Task: give the experimental result for Ti1.43S2 (40-layer).
Answer: unit cell a = 3.42 Å, c = 114.6 Å

Q: What unit cell has been measured for Cs3ZrF7 (cubic)?
A: a = 9.7 Å.

Task: give the experimental result for NdOBr (P4/nmm, PbFCl type).
Answer: unit cell a = 4.017 Å

Q: What unit cell has been measured for Li3N (hexagonal)?
A: a = 3.658 Å, c = 3.882 Å.

Task: give the experimental result for Cu4Sn2Cr6Se15 (cubic).
Answer: unit cell a = 11.24 Å

Task: give the experimental result for Al9Cu8Nd2 (R-3m, Th2Zn17 type).
Answer: unit cell a = 8.696 Å, c = 12.438 Å

Q: What unit cell has been measured for Cu3As (I-43d, domeykite)?
A: a = 9.611 Å.

Q: What unit cell has been measured for K4Th(MoO4)4 (tetragonal scheelite superstructure)?
A: a = 11.593 Å, c = 13.07 Å.